Experimental results

As measured, In (face-centred tetragonal) is found to have a Young's modulus of 11 GPa.
GaAs (along [001], 300 K) was studied experimentally, and its Young's modulus equals 85 GPa.
As measured, Ni (commercially pure, low carbon) is found to have a Young's modulus of 205 GPa.
As measured, PbTe (along [111], 300 K) is found to have a Young's modulus of 36 GPa.